Measured properties

compound, source, thermal conductivity [W/(m K)]
"C (Fd-3m, diamond, type I, 0.1-0.2% N)", experimental, 900
"Au (approximate, 298 K)", experimental, 312
Si (300 K), experimental, 148
"C (graphite, along a, 298 K)", experimental, 1950
Al0.5Ga0.5As (298 K), experimental, 11
Be, experimental, 171
"UO2 (ceramic, 773 K)", experimental, 5.1
"PbSe (lattice part, 298 K)", experimental, 1.3